Values from experiment

By experiment, one obtains for P (violet, 293 K) a density of 2.361 g/cm³.

By experiment, one obtains for WO3 a density of 7.16 g/cm³.

Measurements on Pb2Cu(AsO4)(CrO4)(OH) (P21/c, fornacite, measured specific gravity) yield a density of 6.27 g/cm³.

Measurements on CsI (295 K) yield a density of 4.5155 g/cm³.

By experiment, one obtains for Zn (hexagonal close-packed) a density of 7.14 g/cm³.

By experiment, one obtains for YSi2 (β) a density of 4.39 g/cm³.

By experiment, one obtains for ThSi2 (tetragonal, 289 K) a density of 7.96 g/cm³.

Measurements on Al2O3 (ceramic, cutting-tool ceramic) yield a density of 3.9 g/cm³.

By experiment, one obtains for Nd (P63/mmc, double hexagonal, 298 K) a density of 7.003 g/cm³.

By experiment, one obtains for BaCl2(H2O)2 a density of 3.06 g/cm³.

Measurements on ZrO2 (monoclinic) yield a density of 5.826 g/cm³.

By experiment, one obtains for Ir(NH3)5Cl3 (288.65 K) a density of 2.681 g/cm³.

Measurements on V3Si (Pm-3n, A15, calculated from X-ray cell) yield a density of 5.76 g/cm³.

By experiment, one obtains for Zn2Fe3(AsO4)3(OH)4(H2O)10 (Cm, mapimite, calculated from X-ray cell) a density of 3.02 g/cm³.

Measurements on ZrSiO4 yield a density of 4.68 g/cm³.

By experiment, one obtains for TiAl (P4/mmm, γ, L1_0) a density of 3.837 g/cm³.